Table 5. Band gap of some solids
Material	Eg (eV)
Mn₂Ga	0
MnSe	2.5